formula, source, activation energy of ionic conduction [eV]
"Li3.75Si0.75P0.25O4 (polycrystal, for Li, 303 to 503 K)", lab-measured, 0.57